Measured properties

[experimental] CdP4 (monoclinic, 300 K): unit cell = a = 5.27 Å, b = 5.19 Å, c = 7.66 Å
[experimental] Tl (Im-3m, β (bcc, W type), phase stable above 503 K): unit cell = a = 3.879 Å
[experimental] Ag2(UO2)(SeO3)2 (P21/n setting): unit cell = a = 5.856 Å, b = 6.505 Å, c = 21.164 Å
[experimental] Ag2Ba6MnSn4S16 (cubic): unit cell = a = 14.706 Å
[experimental] Mn (γ, face-centred tetragonal): unit cell = a = 3.774 Å, c = 3.526 Å
[experimental] Yb2Si2O7 (keiviite-(Yb), thortveitite type): unit cell = a = 6.84 Å, b = 8.916 Å, c = 4.745 Å
[experimental] Sm3Co13B2 (P6/mmm, 298 K): unit cell = a = 5.07 Å, c = 10.83 Å
[experimental] Ni0.4Cu0.2Zn0.4Fe2O4 (Fd-3m, powder, spinel): unit cell = a = 8.392 Å
[experimental] Be2Zr (P6/mmm, C32): unit cell = a = 3.814 Å, c = 3.23 Å
[experimental] Cs2La(NO3)5(H2O)2 (I2/a setting): unit cell = a = 10.868 Å, b = 9.063 Å, c = 17.557 Å
[experimental] NH4NO3 (G0_10 orthorhombic, phase stable 32.1 to 84.2 C): unit cell = b = 7.66 Å, c = 5.88 Å
[experimental] Be5Fe (ε cF24): unit cell = a = 5.88 Å
[experimental] Mg2MnO2(BO3) (takéuchiite): unit cell = a = 27.585 Å, b = 12.561 Å, c = 6.027 Å
[experimental] GdNi5 (P6/mmm, D2d): unit cell = a = 4.909 Å, c = 3.965 Å
[experimental] Li2TiO3 (Fm-3m, γ, disordered rock salt, 1273 K): unit cell = a = 4.231 Å
[experimental] Ca9Y(P0.2V0.8O4)7 (R3c, powder, whitlockite-type): unit cell = a = 10.744 Å, c = 37.701 Å